RuGa2 is a narrow-gap material. Its forbidden gap is about 0.42 eV. Take the forbidden gap of GaP0.8As0.2 to be about 2.2 eV.